Reported measurements

In (along [100]) | experimental | longitudinal speed of sound 2.5 km/s